compound, source, unit cell
"Mo0.27Rh0.73 (P63/mmc, hcp, quenched from 1200 C)", measured, "a = 2.715 Å, c = 4.34 Å"